Experiments find that Al2O3 (R-3c, corundum (ruby), Cr-doped (ruby)) has a Young's modulus of 405 GPa. Experiments find that BN (ceramic, hexagonal, hot-pressed, anisotropic, perpendicular direction, 973 K) has a Young's modulus of 3.5 GPa. Experiment gives Si3N4 (ceramic, hot-pressed, > 95% Si3N4) a Young's modulus of 310 GPa. Experiments find that SiC (polycrystal, sublimed, coarse-grained, under 0.1% porosity, 298 K) has a Young's modulus of 471 GPa. Experiments find that Ni (Fm-3m, polycrystal, fcc, 298 K) has a Young's modulus of 207 GPa. Experiments find that Zn (maximum over directions, along 70.2 deg from c) has a Young's modulus of 124 GPa. Experiment gives Sn (β (tetragonal)) a Young's modulus of 55 GPa. Experiment gives Pd (Fm-3m, fcc) a Young's modulus of 119 GPa. Experiments find that Ti (P63/mmc, hcp) has a Young's modulus of 113 GPa. Experiments find that SiC (ceramic, α, sintered, near full density) has a Young's modulus of 407 GPa. Experiments find that Se (amorphous, derived from measured elastic constants) has a Young's modulus of 10 GPa. Experiment gives Al (473 K) a Young's modulus of 61 GPa.